Experimental results

composition & method & unit cell \\
\hline
Pb2Sb2S5 (monoclinic) & experiment & a = 50.3 Å \\
Eu(Ti0.5Mo0.5)O4 (I41/a, scheelite) & experiment & a = 5.14 Å, c = 11.29 Å \\
Na2Hg3Sn2S8 (tetragonal) & experiment & a = 9.08 Å, c = 9.2 Å \\
Fe (γ, 1223 K) & experiment & a = 3.66 Å \\
SnTe (cubic) & experiment & a = 6.3 Å \\
Ni2PSn (Ni2PSn type, in Ni-P-Sn sample annealed at 200 °C) & experiment & a = 12.82 Å, b = 3.59 Å, c = 5.09 Å \\
NH4Np(OH)5 (monoclinic, c unique axis) & experiment & a = 8.7 Å, b = 8.7 Å, c = 7.07 Å \\
Gd2O2S (hexagonal) & experiment & a = 3.85 Å, c = 6.67 Å \\
GaAs (F-43m, zincblende, As-rich sample, prepared at 1000 C) & experiment & a = 5.65 Å \\
ErFe9Mn3 (I4/mmm, polycrystal, ThMn12 type, nominal composition, 298 K) & experiment & a = 8.45 Å, c = 4.75 Å \\
NH4Br (Fm-3m, rock-salt type (B1), high-temperature phase, above 137.8 C) & experiment & a = 6.9 Å \\
Sb2Te3 (tetradymite, 298 K) & experiment & a = 4.26 Å, c = 30.46 Å \\